Values from experiment

AlN (P63mc, film, wurtzite, c-axis oriented, dc magnetron sputtered on Si3N4/Si(100)) by measurement -> elastic constant C55 116 GPa